ZnO (at 589 nm) by measurement -> refractive index 2.01
Na2SO4(H2O)10 (P21/c, at 589 nm, mirabilite, least principal value, 298 K) by measurement -> refractive index 1.394
GaN (at 1000 nm) by measurement -> refractive index 2.32
Ag2CO3(NH3)4(H2O) (at 589 nm, middle principal value) by measurement -> refractive index 1.66